Laboratory data

[lab-measured] TiO2 (P42/mnm, rutile): melting point = 2143 K
[lab-measured] YZn: melting point = 1378 K
[lab-measured] CdAgP3O9 (incongruent): melting point = 923 K
[lab-measured] Re: melting point = 3444 K
[lab-measured] NbIr (P4/mmm, CuAu type): melting point = 2200 K
[lab-measured] Cu2O (under argon): melting point = 1503 K
[lab-measured] Zr2Be17 (hexagonal, melting or decomposition, not distinguished): melting point = 2255 K
[lab-measured] Li8Zr3Si5O20: melting point = 1425 K
[lab-measured] Fe2Ta (P63/mmc, MgZn2 type, congruent): melting point = 2048 K
[lab-measured] Rb2Th(MoO4)3: melting point = 1018 K
[lab-measured] KBr: melting point = 1006 K
[lab-measured] Ti (triple point): melting point = 1941 K